Values from experiment

[measured] Pr2Ni22C3 (orthorhombic): unit cell = a = 11.38 Å, b = 15.05 Å, c = 14.59 Å
[measured] AlFe3 (body-centred cubic, disordered (random)): unit cell = a = 2.893 Å